Experimental results

CdS (P63mc, wurtzite, bulk) was studied experimentally, and its band gap equals 2.5 eV.
Ti2O3 (R-3c, corundum, approximate, low-temperature insulating phase) was studied experimentally, and its band gap equals 0.1 eV.
As measured, In0.78Ga0.22As (grown on InP) is found to have a band gap of 0.5 eV.
As measured, CdS is found to have a band gap of 2.58 eV.
CdTe (300 K) was studied experimentally, and its band gap equals 1.54 eV.
As measured, LiCl (Fm-3m, rock-salt) is found to have a band gap of 10.0 eV.
As measured, HgIn2Te4 (defect chalcopyrite, structure assignment uncertain, 298 K) is found to have a band gap of 0.86 eV.
As measured, GaSb (at 0 or 4 K, 4 K) is found to have a band gap of 0.8 eV.
As measured, Mg0.13Cd0.87Te is found to have a band gap of 1.7 eV.
As measured, BiOI (P4/nmm, matlockite structure, tetragonal) is found to have a band gap of 1.8 eV.
Sc2O3 (film) was studied experimentally, and its band gap equals 6.5 eV.
InAs (extrapolated to 0 K, optical measurements, 0 K) was studied experimentally, and its band gap equals 0.43 eV.
As measured, SrTiO3 (cubic perovskite) is found to have a band gap of 3.18 eV.
GaAs (polycrystal, direct, n = 5e16 to 2.5e18 cm-3, photoconductivity, 100 K) was studied experimentally, and its band gap equals 1.48 eV.
Ga0.12In0.88Sb (ESR and optical, 300 K) was studied experimentally, and its band gap equals 0.19 eV.
Si (Fd-3m, diamond, indirect, thermal gap, 300 K) was studied experimentally, and its band gap equals 1.08 eV.